Measured properties

[experimental] Y0.8Pr0.2Ba2Cu3O7 (ceramic, zero resistance, oxygen content 7-delta with delta at most 0.1, 16O): superconducting temperature = 75.6 K
[experimental] EuBa2Cu3O7 (midpoint (0.5Rn), zero field): superconducting temperature = 94.8 K
[experimental] Mo6Se8 (grown by Cl transport, Cl-doped): superconducting temperature = 6.18 K
[experimental] GdMo6Se8 (Chevrel): superconducting temperature = 5.6 K